Values from experiment

formula & method & Debye temperature [K] \\
\hline
Cr (low-temperature limit, calorimetric) & experiment & 630 \\
Au (from low-temperature specific heat, calorimetric) & experiment & 170 \\
Li (Bloch-Grüneisen fit over lower temperatures, resistivity) & experiment & 363 \\
C (diamond) & experiment & 2340 \\
Li (from heat capacity at T via T^3 law, calorimetric, 20 K) & experiment & 340 \\
CsF & experiment & 245 \\
UCd11 & experiment & 200 \\
Ag (approximate, from heat capacity fit, calorimetric) & experiment & 225 \\
W (from elastic constants extrapolated to 0 K, elastic) & experiment & 390 \\
Ti3SiC2 (312 MAX phase, calorimetric) & experiment & 663 \\
NaBr (low-temperature limit, calorimetric) & experiment & 225 \\
Mg2SiO4 (α, elastic, 298 K) & experiment & 763 \\
Cd (low-temperature value, T < theta/100, calorimetric) & experiment & 215 \\
C (graphite, calorimetric) & experiment & 420 \\
LiI (Fm-3m, rocksalt, low-temperature limit, elastic) & experiment & 178 \\
Al (effective value at T near half the Debye temperature, calorimetric) & experiment & 385 \\
Pt (at T about half the Debye temperature, calorimetric) & experiment & 225 \\
KBr (high-temperature harmonic value, from entropy corrected to fixed volume, calorimetric) & experiment & 182 \\
Nd3Ga5O12 (Ia-3d, garnet, elastic) & experiment & 513 \\
WC (hexagonal, computed per mole of metal atoms, not per mole of all atoms, calorimetric) & experiment & 493 \\
Ag (fcc) & experiment & 225 \\
ZrV2 (Laves phase, calorimetric) & experiment & 219 \\
Na (fitted to room-temperature data, calorimetric, 298 K) & experiment & 150 \\
TbTe3 (approximate value) & experiment & 180 \\
Mg60Cu25Gd15 (amorphous, elastic) & experiment & 261 \\
Ti0.47V0.53 (Im-3m, β (bcc), from VRH-averaged elastic constants, elastic) & experiment & 355 \\
LaNi5 (polycrystal, Haucke compound, calorimetric) & experiment & 351 \\
Nb (measured at about half the Debye temperature) & experiment & 275 \\
Co (P63/mmc, hcp) & experiment & 445 \\
Y (P63/mmc, hcp, calorimetric) & experiment & 214 \\
Ba8Zn7Si39 (type-I clathrate) & experiment & 200 \\
NaF (Fm-3m, NaCl structure, near 0 K, elastic, 0 K) & experiment & 492 \\